HgCr2Se4
Band gap: 0.84 eV

HgMg
Band gap: 0 eV